Values from experiment

According to lab measurements, FeGa2O4 (Fd-3m, spinel) has a unit cell of a = 8.38 Å.
According to lab measurements, GeTe2 (film, cubic, annealed at 200 C) has a unit cell of a = 11.1 Å.